The band gap is 1.6 eV for Tl₂Mn₂O₇ and 6.3 eV for tristrontium aluminate (Sr₃Al₂O₆).